Reported measurements

## Ca3Mn1.5Al0.5(SiO4)2(OH)4 (I41/acd, henritermierite, calculated from X-ray cell)
Measured results
density: 3.4 g/cm³

## Na3AsO4(H2O)12 (293 K)
Measured results
density: 1.76 g/cm³

## KI (Tl-doped scintillator)
Measured results
density: 3.13 g/cm³

## Pb (wrought metal)
Measured results
density: 11.34 g/cm³